Experimental results

| composition | unit cell, measured |
|---|---|
| PdF4 (powder, orthorhombic) | a = 9.37 Å, b = 9.24 Å, c = 5.84 Å |